Laboratory data

Cu2O (298 K) | experimental | formation enthalpy -171.5 kJ/mol
Na2SO4 (Fddd, thenardite, 298.15 K) | experimental | formation enthalpy -1388 kJ/mol
HfC (fcc) | experimental | formation enthalpy -209.7 kJ/mol
FeCl2 (hexagonal, 298 K) | experimental | formation enthalpy -341 kJ/mol
WOF4 (monoclinic, 298 K) | experimental | formation enthalpy -1394.5 kJ/mol
Mg2Si2O6 (clinoenstatite, 298 K) | experimental | formation enthalpy -3088 kJ/mol
(NH4)2S2O8 | experimental | formation enthalpy -1659 kJ/mol
RbH (fcc) | experimental | formation enthalpy -52.3 kJ/mol
P4S3 (relative to red phosphorus, 298 K) | experimental | formation enthalpy -155 kJ/mol
ScO(OH) (orthorhombic, 298 K) | experimental | formation enthalpy -1093.3 kJ/mol
TaSi2 (298 K) | experimental | formation enthalpy -119.2 kJ/mol
YbF3 (orthorhombic) | experimental | formation enthalpy -1657 kJ/mol